- ZrO2 (film, quasistatic, sol-gel, mixed tetragonal and monoclinic): static permittivity (measured) 24.1
- MgSiO3 (enstatite, natural mineral): static permittivity (measured) 8.23
- CaO: static permittivity (measured) 11.1
- Al2SiO4F2 (topaz, natural mineral): static permittivity (measured) 6.09
- PbZr0.52Ti0.48O3 (ceramic, doped 1.0 mol% Nb, sintered density 7.80 g/cm3): static permittivity (measured) 1610
- SrTiO3 (film, at 1 MHz, zero bias, films over 100 nm thick on CeO2-buffered sapphire, approximate, 300 K): static permittivity (measured) 350
- BaTi4O9 (ceramic, orthorhombic, at microwave frequency, undoped, sintered 1300 C in O2): static permittivity (measured) 37
- Ba5Ta4O15 (ceramic, microwave frequency): static permittivity (measured) 30
- Pb0.55Sr0.45Nb2O6 (ceramic): static permittivity (measured) 1060
- La4Ti9O24 (ceramic, at 8.1 GHz): static permittivity (measured) 37
- MgO (ceramic, at 8.5 GHz, density 3.30 g/cm3, not fully dense): static permittivity (measured) 9.72
- Ba(Dy0.3Bi0.2Nb0.5)O3 (ceramic, at microwave frequency): static permittivity (measured) 48.6
- HfSSe (P-3m1, CdI2 type, in the basal plane, 298 K): static permittivity (measured) 37
- Pb0.2Ca0.8Zr0.2Fe0.4Nb0.4O3 (ceramic, at 5.3 GHz): static permittivity (measured) 55.1
- Pb(Mg0.33333Nb0.66667)0.67Ti0.33O3 (perovskite, 298 K): static permittivity (measured) 5300
- LiGaO2 (clamped, eps11, along a): static permittivity (measured) 7
- LiH (lithium-6 isotope, 298 K): static permittivity (measured) 13.2
- LiNbO3 (clamped, congruent, 0.625 mol% ZrO2, along c, 298 K): static permittivity (measured) 29.8
- Ba6Nb4TiO18 (ceramic, microwave frequency): static permittivity (measured) 45
- Ba0.6Sr0.4(Zn0.3333Nb0.6667)O3 (ceramic, microwave frequency): static permittivity (measured) 46
- BaSm1.8La0.2Ti5O14 (ceramic, at microwave frequencies): static permittivity (measured) 90.7
- Ba0.46Sr0.54ZrO3 (ceramic, at 1.6 kHz, 293 K): static permittivity (measured) 38.1
- SiC (4H, along c, 298 K): static permittivity (measured) 10
- Ca4.5Mg0.5Nb4TiO17 (ceramic, at microwave frequency): static permittivity (measured) 43
- Ba0.95La0.05Zn0.35Nb0.65O3 (ceramic, at microwave frequency): static permittivity (measured) 42.4
- ZrO2: static permittivity (measured) 17.5
- BeO (ceramic, hot-pressed, 95% dense): static permittivity (measured) 5.8
- BaS (Fm-3m, polycrystal, NaCl structure, 298 K): static permittivity (measured) 9.1
- Na0.4512Bi0.4512Ba0.0576Sr0.04TiO3 (ceramic, perovskite, at 1 kHz): static permittivity (measured) 2104
- NaNO2 (orthorhombic, small-signal, along a, 298 K): static permittivity (measured) 7.5
- CuSO4 (298 K): static permittivity (measured) 10.3
- Al2SiO5 (kyanite, at 50 Hz): static permittivity (measured) 5.7